Measured properties

Zn was studied experimentally, and its vacancy formation energy equals 12.2 kcal/mol.

Sn was studied experimentally, and its vacancy formation energy equals 11.8 kcal/mol.

As measured, Cu (Fm-3m, fcc) is found to have a vacancy formation energy of 26.5 kcal/mol.

As measured, Pb is found to have a vacancy formation energy of 11.5 kcal/mol.